Co0.04Fe1.96O3 (γ) by measurement -> magnetic anisotropy constant 0.1 MJ/m³
Gd2.1Co16.8 (R-3m, Th2Zn17 type, 298 K) by measurement -> magnetic anisotropy constant 0.3 MJ/m³
Mn3.8Co0.2N (film, uniaxial perpendicular Ku, film on SrTiO3(001), shape anisotropy corrected, 298 K) by measurement -> magnetic anisotropy constant 0.089 MJ/m³
Fe2.32Ti0.68O4 (290 K) by measurement -> magnetic anisotropy constant 0.0018 MJ/m³
Y2Fe14B (tetragonal, uniaxial anisotropy energy, 298 K) by measurement -> magnetic anisotropy constant 1 MJ/m³
Fe0.3Ni0.7 (K1, 293 K) by measurement -> magnetic anisotropy constant 0.0007 MJ/m³
FePd (L1_0, 298 K) by measurement -> magnetic anisotropy constant 1.8 MJ/m³
Ni0.690Fe0.310 (cooled at 1.2 C/h, more nearly ordered, 298 K) by measurement -> magnetic anisotropy constant -0.00095 MJ/m³
BaCo1.5Fe16.5O27 (P63/mmc, W-type hexaferrite, K1, 77 K) by measurement -> magnetic anisotropy constant -0.498 MJ/m³
BaZnNi0.5Fe16.5O27 (P63/mmc, polycrystal, W, K1, crystal-oriented sample, 293 K) by measurement -> magnetic anisotropy constant 0.16 MJ/m³
MnAl0.9 (film, perpendicular anisotropy constant, epitaxial film on GaAs(001) grown at 350 C, chemical order 0.9) by measurement -> magnetic anisotropy constant 0.774 MJ/m³
Fe0.5Co0.1Ni0.4 (293 K) by measurement -> magnetic anisotropy constant 0.0061 MJ/m³